Ge (singly ionized acceptor level (Cu-), for Cu) by measurement -> defect level above the valence band 0.044 eV
Ge (acceptor, for Hg) by measurement -> defect level above the valence band 0.09 eV
GaP (acceptor, for Co, 150 to 400 K) by measurement -> defect level above the valence band 0.41 eV
Si (majority-carrier trap, p-type Czochralski Si, for punched-out dislocation loop) by measurement -> defect level above the valence band 0.26 eV
Si (donor, <111> pair, for Fe-Ga pair) by measurement -> defect level above the valence band 0.25 eV
Si (acceptor, plastically deformed, corrected for assumed 0.15 eV electrostatic interaction energy, for dislocation) by measurement -> defect level above the valence band 0.37 eV
SiC (P63mc, 6H, acceptor, activation energy, for B) by measurement -> defect level above the valence band 0.39 eV
Si (acceptor ionization energy, for B) by measurement -> defect level above the valence band 0.045 eV
Ge (substitutional, single acceptor 0/-, p-type, for Ni) by measurement -> defect level above the valence band 0.223 eV
Si (acceptor, for Zn, 300 K) by measurement -> defect level above the valence band 0.31 eV
Si (acceptor, ionization energy, for B) by measurement -> defect level above the valence band 0.045 eV
GaP (P on Ga site with one unknown atom Y among four nearest P neighbours, Zn-doped p-type, for P antisite complex PP3Y) by measurement -> defect level above the valence band 1.5 eV
Si (single acceptor, p-type, for NiH3) by measurement -> defect level above the valence band 0.46 eV
Si (ion-implanted, annealed at or above 680 °C, for {311} extended defect) by measurement -> defect level above the valence band 0.5 eV
SiC (F-43m, 3C, acceptor, for Al, 300 K) by measurement -> defect level above the valence band 0.26 eV
GaAs (H0 trap, apparent activation energy, suggested identity, for As vacancy-As interstitial pair) by measurement -> defect level above the valence band 0.06 eV